Laboratory data

## Nb (for Ti, 1267 to 1765 K)
Measured results
diffusion prefactor D0: 0.099 cm²/s

## Ti (chemical diffusion, for C, 1613 to 1873 K)
Measured results
diffusion prefactor D0: 0.006 cm²/s